Laboratory data

| composition | superconducting temperature [K], experimental |
|---|---|
| Y2C3 (I-43d, Pu2C3 type, first report; depends on synthesis method) | 11 |
| Sr0.86Nd0.14CuO2 (n-type, optimal doping) | 40 |
| Ti0.7Nb0.3 (Im-3m, bcc) | 7.2 |
| CaLaBaCu3O7 (polycrystal, tetragonal) | 80 |
| YBa2Cu3O7 (orthorhombic, onset, approximate, powder and sintered coupons) | 90 |
| Ru2Th (Fd-3m, C15) | 3.56 |
| La1.84Sr0.16CuO4 (body-centered tetragonal) | 40 |
| BiIn2 | 5.65 |
| Pa (van Arkel-de Boer sample) | 0.42 |
| Ga (β) | 5.962 |
| Al (zero field, SRD1000 reference sample) | 1.182 |
| KTl1.5C4 (stage 1) | 2.7 |
| Y2FeC4 (Ibam) | 3.6 |
| V3Ga (Pm-3n, Cr3Si type, with 0.154 wt.% dissolved N) | 15.1 |
| TiN (Fm-3m, film, B1, sputtered film, within 2 at% N of stoichiometry) | 5 |
| V | 5.37 |
| TlBa2Ca2Cu3O9 (Tl1223, oxygen-deficient) | 120 |
| Zr (P63/mmc, hcp) | 0.55 |
| SN (polymeric (SN)x) | 0.3 |
| PtTl2 (I4/mcm, C16) | 1.58 |
| SmRh4B4 (P42/nmc, CeCo4B4 type, primitive tetragonal) | 2.51 |
| AgInSnSbPbTe5 (Fm-3m, NaCl type, onset) | 1.4 |
| La1.93Sr0.07CuO4 (approximate) | 17 |
| V3Ge (Pm-3n, A15) | 6.3 |